Laboratory data

In the laboratory, Si3N4 (ceramic, nominal, 19.6 N load, HIPed bearing-ball material) shows a Knoop hardness of 13.7 GPa.
In the laboratory, TiB2 (hexagonal) shows a Knoop hardness of 26 GPa.
In the laboratory, C (Fd-3m, (001) face, diamond, Type I, along [100]) shows a Knoop hardness of 96 GPa.
According to lab measurements, C (Fd-3m, (111) face, diamond, type I, 1 kg load, along [112], 298 K) has a Knoop hardness of 62 GPa.
According to lab measurements, BN ((001) face, cubic, along [110]) has a Knoop hardness of 29.89 GPa.
According to lab measurements, Al2O3 (ceramic, 99.9% Al2O3, 1000 g load, 298 K) has a Knoop hardness of 15.2 GPa.
According to lab measurements, SiC (ceramic, 1000 g load, mixed 4H/6H, powder with 0.22 wt% O) has a Knoop hardness of 21.98 GPa.
In the laboratory, SiC (ceramic, HK1, major grains in reaction-bonded SiC) shows a Knoop hardness of 20.3 GPa.